| Compound | Band-gap energy (eV) |
|---|---|
| InGaZnO₄ | 3.5 |
| GaSe | 2.05 |